Reported measurements

By experiment, one obtains for C ((111) face, diamond, liquid metal, polished face, roughness Ra 0.010 um, with Ge, 1373 K) a work of adhesion of 0.24 J/m².

Measurements on Al2O3 (R-3c, (0001) face, α, solid metal particles, with Cu) yield a work of adhesion of 0.61 J/m².

By experiment, one obtains for Al2O3 (polycrystal, sintered at 1000 C in H2, with Fe) a work of adhesion of 0.81 J/m².

By experiment, one obtains for C (diamond, liquid metal, with Pb, 1073 K) a work of adhesion of 0.22 J/m².

By experiment, one obtains for C (graphite, liquid metal, with Pb, 1273 K) a work of adhesion of 0.075 J/m².

By experiment, one obtains for ZrO2 (liquid metal, with Ni) a work of adhesion of 0.9 J/m².

Measurements on Al2O3 (liquid metal, with Si, 1723 K) yield a work of adhesion of 0.875 J/m².

Measurements on C (Fd-3m, diamond, liquid metal, with Ge, 1273 K) yield a work of adhesion of 0.115 J/m².